Measured properties

According to lab measurements, Sn (I41/amd, β (white tin), in the basal plane, 273.2 K) has a thermal conductivity of 0.759 W/(cm K).